Measured properties

GaAs (F-43m, zinc blende, LO, 296 K) was studied experimentally, and its highest zone-centre phonon equals 8.55 THz.